Values from experiment

- MoS2 (with Sc): Schottky barrier for electrons (lab-measured) 30 meV
- CdS (film, Pb-CdS-Pb tunnel junction, low temperature, in dark, with Pb): Schottky barrier for electrons (lab-measured) 20 meV
- Si (n-type Si, with WSi2): Schottky barrier for electrons (lab-measured) 650 meV